Reported measurements

When Co ((0001) face, hcp, initial or plateau value at low coverage, for H2) is measured, the heat of adsorption is 67 kJ/mol. When Ni (associative, for CO) is measured, the heat of adsorption is 125 kJ/mol. Researchers measured Ni ((111) face, initial heat, low coverage, for H2) and found that its heat of adsorption is 95 kJ/mol. When Fe ((110) face, initial heat, dissociative chemisorption, for N2, 373 to 773 K) is measured, the heat of adsorption is 205 kJ/mol. Researchers measured Pt (very low coverage, attributed to dissociative adsorption at edges or steps, for CO, 298 K) and found that its heat of adsorption is 160 kJ/mol. Researchers measured USb3O10 (powder, butadiene, weak adsorption sites, for C4H6) and found that its heat of adsorption is 62 kJ/mol. Researchers measured Pd ((111) face, dissociative, initial low coverage, per O2 molecule, for O2, 300 K) and found that its heat of adsorption is 205 kJ/mol. When Pt ((110) face, initial heat, (1x2) reconstructed surface, for C2H4, 300 K) is measured, the heat of adsorption is 235 kJ/mol. When Fe (polycrystal, zero coverage limit, for N2, 298 K) is measured, the heat of adsorption is 168 kJ/mol. Researchers measured W ((111) face, initial heat, per H2 molecule, for H2) and found that its heat of adsorption is 153 kJ/mol. Researchers measured Fe (polycrystal, initial heat, dissociative chemisorption, for N2, 973 to 1173 K) and found that its heat of adsorption is 203 kJ/mol. When Ni (film, initial heat, for O2, 300 K) is measured, the heat of adsorption is 449 kJ/mol.